{"formula": "CoSO4(H2O)6 (288 K)", "source": "measured", "density [kg/m³]": 2019}
{"formula": "Zn (sheet)", "source": "measured", "density [kg/m³]": 7140}
{"formula": "Er (293 K)", "source": "measured", "density [kg/m³]": 9000}
{"formula": "SiO2 (amorphous, silica glass, 300 K)", "source": "measured", "density [kg/m³]": 2190}
{"formula": "Cu", "source": "measured", "density [kg/m³]": 8750}
{"formula": "Sb (293 K)", "source": "measured", "density [kg/m³]": 6619}
{"formula": "Au (150 K)", "source": "measured", "density [kg/m³]": 19390}
{"formula": "Sb (298 K)", "source": "measured", "density [kg/m³]": 6692}
{"formula": "Hg2(NO3)2(H2O)2 (298 K)", "source": "measured", "density [kg/m³]": 4790}
{"formula": "GaS", "source": "measured", "density [kg/m³]": 3910}
{"formula": "CoAsS (P213, cobaltite)", "source": "measured", "density [kg/m³]": 6330}
{"formula": "Mg2MnO4 (Fd-3m)", "source": "measured", "density [kg/m³]": 3630}